Experimental results

- Te (hexagonal): work function (experimental) 4.73 eV
- U (Im-3m, γ): work function (experimental) 3.53 eV